compound, source, activation energy of diffusion [kcal/mol]
"Ti (polycrystal, β, for Mn, 1173 to 1873 K)", lab-measured, 34
"Al0.531Ni0.469 (for Co, 1323 to 1623 K)", lab-measured, 68